Values from experiment

AlN (film, 1000 nm epitaxial a-plane film on r-plane sapphire, from diffusivity with bulk density and heat capacity, along a, 298 K) | experimental | thermal conductivity 25.2 W/(m K)